Take the band gap of KY(WO₄)₂ to be 4.3 eV. Another example is cesium lithium yttrium bromide (Cs₂LiYBr₆), with a band gap of about 5.7 eV.